Reported measurements

Ni (D0, low-temperature limit) by measurement -> spin-wave stiffness 422 meV Å²